Values from experiment

When Si (intrinsic doping, inert ambient, for As, 1113 to 1523 K) is measured, the diffusion prefactor D0 is 13 cm²/s.